By experiment, one obtains for BeI2 a heat of fusion of 20.92 kJ/mol.
By experiment, one obtains for YF3 a heat of fusion of 27.9 kJ/mol.
Measurements on SbI3 (trigonal) yield a heat of fusion of 22.7 kJ/mol.
Measurements on Ga yield a heat of fusion of 5.577 kJ/mol.
By experiment, one obtains for Cs a heat of fusion of 2.14 kJ/mol.
Measurements on KCN yield a heat of fusion of 14.7 kJ/mol.
Measurements on LiBr (cubic) yield a heat of fusion of 17.7 kJ/mol.
By experiment, one obtains for CO (solid) a heat of fusion of 0.837 kJ/mol.
By experiment, one obtains for Sb a heat of fusion of 20.2 kJ/mol.
By experiment, one obtains for NaSCN a heat of fusion of 18 kJ/mol.
By experiment, one obtains for Al (commercial-purity Al 99.5%) a heat of fusion of 10.7 kJ/mol.
By experiment, one obtains for (PNCl2)3 (Pnma) a heat of fusion of 20.9 kJ/mol.
By experiment, one obtains for GeSb4Te7 a heat of fusion of 240 kJ/mol.
Measurements on Cs yield a heat of fusion of 2.092 kJ/mol.
By experiment, one obtains for Kr (solid) a heat of fusion of 1.6 kJ/mol.
Measurements on BeCl2 (orthorhombic) yield a heat of fusion of 8.7 kJ/mol.
Measurements on AsH3 yield a heat of fusion of 1.195 kJ/mol.
By experiment, one obtains for Ag (fcc) a heat of fusion of 11.34 kJ/mol.
By experiment, one obtains for Na2SiO3 (orthorhombic) a heat of fusion of 52.3 kJ/mol.
Measurements on La2O3 yield a heat of fusion of 75.4 kJ/mol.
Measurements on CrO3 yield a heat of fusion of 14.2 kJ/mol.
By experiment, one obtains for Ca a heat of fusion of 8.786 kJ/mol.
By experiment, one obtains for LiBO2 (at 1117 K) a heat of fusion of 33.81 kJ/mol.
By experiment, one obtains for NaCl a heat of fusion of 29.28 kJ/mol.